Values from experiment

According to lab measurements, MnP (Pnma, B31 type, orthorhombic, paramagnetic to ferromagnetic; double helical below 50 K) has a Curie temperature of 291 K.
In the laboratory, Fe0.5Mn0.1Al0.4 (polycrystal, bcc disordered, approximate; quenched from 1000 C; re-entrant spin glass below about 30 K) shows a Curie temperature of 215 K.
In the laboratory, NiMnSb (half-Heusler) shows a Curie temperature of 728 K.
According to lab measurements, Cr0.15(Bi0.1Sb0.9)1.85Te3 (film, approximate, 5 quintuple layers thick on SrTiO3) has a Curie temperature of 15 K.